SiC (α, in the basal plane) by measurement -> refractive index 2.6
BaTiO3 (at 633 nm, tetragonal, in the basal plane) by measurement -> refractive index 2.4
Fe2SiO4 (Pnma, at 589 nm, fayalite (olivine), middle principal value) by measurement -> refractive index 1.9
FeAl2GeO5(OH)2 (P-1, at 589 nm, carboirite, middle principal value) by measurement -> refractive index 1.7
KAlSi2O6 (I41/a, at 589 nm, leucite, approximate mean, very small birefringence) by measurement -> refractive index 1.5
CaSO4(H2O)2 (at 671 nm, gypsum, middle principal value, 285 K) by measurement -> refractive index 1.5
Na2Ca(CO3)2 (at 589 nm, nyerereite, greatest principal value) by measurement -> refractive index 1.5
SiO2 (at 589 nm, quartz, greatest principal value, 293 K) by measurement -> refractive index 1.6
Al2O3 (at 253.6 nm, in the basal plane, 297 K) by measurement -> refractive index 1.8
Fe7Si8O22(OH)2 (at 589 nm, grünerite, single value) by measurement -> refractive index 1.7
Ag (film, at 1500 nm, chemically deposited, 298 K) by measurement -> refractive index 0.45
Nb2O5 (film, at 632.8 nm, sputtered) by measurement -> refractive index 2.3
Mg5(CO3)4(OH)2(H2O)4 (at 589 nm, hydromagnesite, middle principal value, 298 K) by measurement -> refractive index 1.5
Si (high-frequency optical limit) by measurement -> refractive index 3.4
Pb (at 1064 nm) by measurement -> refractive index 3
BaSO4 (at 589 nm, barytes, middle principal value) by measurement -> refractive index 1.6
AgCl (at 434 nm) by measurement -> refractive index 2.1
K2CrO4 (at 589 nm, orthorhombic, anisotropic crystal, 298 K) by measurement -> refractive index 1.7
TiO2 (amorphous, film, at 550 nm, reactive ion plated, 286 nm thick, 180 C substrate) by measurement -> refractive index 2.5
K2MgF4 (at 589 nm, along c) by measurement -> refractive index 1.4
Sb2O3 (at 589 nm, valentinite, along c) by measurement -> refractive index 2.2
BaTiO3 (at 546 nm, in the basal plane) by measurement -> refractive index 2.4
P (at 589 nm, red, triclinic, least principal value) by measurement -> refractive index 3.1
Rb2Mg(SO4)2(H2O)6 (at 431 nm, least principal value) by measurement -> refractive index 1.5
BaAl2(PO4)2(OH)2 (at 589 nm, middle principal value) by measurement -> refractive index 1.7
Y2O3 (film, infrared) by measurement -> refractive index 1.9
I2 (at 398.2 nm) by measurement -> refractive index 2.4
Al2SiO5 (Pnnm, at 589 nm, andalusite, greatest principal value) by measurement -> refractive index 1.6
ZnTe (at 800 nm) by measurement -> refractive index 2.9
LiNbO3 (at 1064 nm, trigonal, congruent melt, along c) by measurement -> refractive index 2.2
NaLiZrSi6O15 (Cmce, at 589 nm, zektzerite, middle principal value) by measurement -> refractive index 1.6
NH4Pr(SO4)2(H2O)4 (n_y of biaxial crystal) by measurement -> refractive index 1.5